Reported measurements

- CaSi2O5(H2O)2 (298 K): formation enthalpy (experimental) -3138 kJ/mol
- Mg3Bi2: formation enthalpy (experimental) -170.5 kJ/mol
- ThOCl2 (orthorhombic, 298 K): formation enthalpy (experimental) -1237.2 kJ/mol
- ZrO2 (α, 298 K): formation enthalpy (experimental) -1094 kJ/mol
- AlI3: formation enthalpy (experimental) -280 kJ/mol
- PbO2: formation enthalpy (experimental) -277.5 kJ/mol
- AgF(H2O)2 (298 K): formation enthalpy (experimental) -802 kJ/mol
- Al2O3: formation enthalpy (experimental) -1600 kJ/mol
- Sn (Fd-3m, grey, 298 K): formation enthalpy (experimental) -2 kJ/mol
- KI: formation enthalpy (experimental) -336 kJ/mol
- Ca4Al2(OH)14(H2O)12 (AFm, 298 K): formation enthalpy (experimental) -10018 kJ/mol
- Na2SiO3 (crystalline state): formation enthalpy (experimental) -1528 kJ/mol
- AlCl3 (monoclinic, 298 K): formation enthalpy (experimental) -705.6 kJ/mol
- AuCl3 (298 K): formation enthalpy (experimental) -115.06 kJ/mol
- TeCl4 (298 K): formation enthalpy (experimental) -326.4 kJ/mol
- Ag2S (orthorhombic): formation enthalpy (experimental) -32.61 kJ/mol
- YI3 (298 K): formation enthalpy (experimental) -580 kJ/mol
- Na2SO3(H2O)7: formation enthalpy (experimental) -3162 kJ/mol
- Sr3UO6 (from dissolution in 1.00 M HCl, 298 K): formation enthalpy (experimental) -3263.9 kJ/mol
- Rb2O (298 K): formation enthalpy (experimental) -330.8 kJ/mol
- Al2Si2O5(OH)4 (kaolinite, 298 K): formation enthalpy (experimental) -4096 kJ/mol
- CaF2 (fluorite, 298 K): formation enthalpy (experimental) -1226 kJ/mol
- Ag2S (α, 298 K): formation enthalpy (experimental) -32 kJ/mol
- LiCl (298 K): formation enthalpy (experimental) -405.7 kJ/mol